Values from experiment

As measured, TiS (P63/mmc, NiAs type, for Ti-S) is found to have a bond length of 2.484 Å.

NdSb (Fm-3m, NaCl type (B1), for Nd-Sb) was studied experimentally, and its bond length equals 3.15 Å.

Mn (γ, for Mn-Mn) was studied experimentally, and its bond length equals 2.59 Å.

Cs7Co4F15 (M-F within face-sharing octahedra, for Co-F) was studied experimentally, and its bond length equals 2.065 Å.